Measured properties

By experiment, one obtains for Al2O3 (at 1 MHz, alumina substrate material) a static permittivity of 8.5.
By experiment, one obtains for BaSO4 (Pnma, barite, at 1 MHz) a static permittivity of 10.03.